As measured, CsNO2 (298.15 K) is found to have a formation enthalpy of -369.45 kJ/mol.
As measured, WS2 (tungstenite, 298.15 K) is found to have a formation enthalpy of -241.6 kJ/mol.
As measured, ZrO2 (298 K) is found to have a formation enthalpy of -1097 kJ/mol.
ScF3 (Pm-3m, ReO3 type, 298 K) was studied experimentally, and its formation enthalpy equals -1585.3 kJ/mol.